Laboratory data

- Sn4Te7Cl2 (reflection spectra): optical gap (measured) 1.1 eV
- As2Se1.5Te1.5 (amorphous, optical absorption edge): optical gap (measured) 0.94 eV
- BiOCl (tetragonal matlockite): optical gap (measured) 3.22 eV
- BiSI (light polarised E perpendicular to c, in the basal plane): optical gap (measured) 1.58 eV
- ZnO (P63mc, film, wurtzite, doped with 0.88 at.% V, sputtered at 275 C, transmittance and reflectance): optical gap (measured) 3.47 eV
- As2Te3 (amorphous): optical gap (measured) 1.0 eV
- CuGaO2 (film, delafossite, direct allowed, approximate, optical transmission, 298 K): optical gap (measured) 3.6 eV
- ZnIn2S4 (powder, hexagonal, hydrothermal flower-like particles about 1 um across, approximate value, UV-vis diffuse reflectance): optical gap (measured) 2.44 eV
- ZnO (P63mc, film, wurtzite, direct, spray pyrolysis on glass, 0.3 M precursor, Tauc plot, 298 K): optical gap (measured) 3.2 eV
- ZnO (direct transition, undoped, UV-Vis absorption edge): optical gap (measured) 3.28 eV
- GeTe2 (film, crystallised by annealing at 200 C, 100 nm thick, Tauc plot): optical gap (measured) 0.7 eV
- Ag0.5In0.5ZnS2 (solid solution of ZnS and AgInS2): optical gap (measured) 1.95 eV
- As2S5 (amorphous, optical absorption edge): optical gap (measured) 2.2 eV
- Cu2O (film, direct, 230 nm thick film, average of three samples, Tauc plot): optical gap (measured) 1.97 eV
- Sr0.6Ba0.4Nb2O6 (tetragonal tungsten bronze, spectroscopic ellipsometry): optical gap (measured) 3.85 eV
- Si (amorphous, film, hydrogenated a-Si:H, 8 at.% H, hot-wire CVD at 430 C): optical gap (measured) 1.7 eV